Another example is NiS2, with a gap of 0.27 eV.

Another example is NiBr2, with a gap of 3.5 eV.

What is the gap of Mg2NiH4? It is around 1.68 eV.

Ni3Al is metallic, so its gap is 0 eV.

CeNiGe2 is a metal ($E_g$ = 0 eV).

What is the gap of ThNiAsN? It has none, as it is a metal.